Experimental results

Researchers measured GaP (F-43m, zincblende, isoelectronic trap, for Cd-O pair) and found that its defect level below the conduction band is 0.4 eV. When GaP (donor, approximate, for S) is measured, the defect level below the conduction band is 0.1 eV. When Si (donor, deeper level, shifts lower with prolonged anneal, for oxygen thermal donor) is measured, the defect level below the conduction band is 0.15 eV. When GaP (F-43m, zincblende, donor, P site, for S) is measured, the defect level below the conduction band is 0.1 eV. Researchers measured Si (donor, implanted 3e12 P/cm2, annealed at 850 C, for P) and found that its defect level below the conduction band is 0.039 eV. When GaN (acceptor, N_i- state, electron trap in neutron-irradiated n-type, for N interstitial) is measured, the defect level below the conduction band is 1 eV. When CdS (donor, S site, for I) is measured, the defect level below the conduction band is 0.03 eV. Researchers measured Si (metastable defect, for substitutional C-Si-substitutional C complex) and found that its defect level below the conduction band is 0.1 eV.